Experimental results

compound, source, volume thermal expansion coefficient [10⁻⁶/K]
RbI, measured, 129